As measured, RbSO3F is found to have a melting point of 304 °C.

As measured, Sb (hexagonal) is found to have a melting point of 631 °C.